Reported measurements

composition, source, band gap [eV]
"ZnS (F-43m, zincblende, direct, 300 K)", lab-measured, 3.69
BiOCl, lab-measured, 3.55
"Ga0.6In0.4As (film, direct, epitaxial single crystal on (100) GaAs, n = 1e17 to 1e18 cm-3, electroreflectance, 300 K)", lab-measured, 0.82
ZnSb, lab-measured, 0.53
SnTe, lab-measured, 0.18
AgInS2, lab-measured, 1.95
"GaAs (direct, at low temperature)", lab-measured, 1.52
"Ga2Se3 (F-43m, zinc blende)", lab-measured, 1.9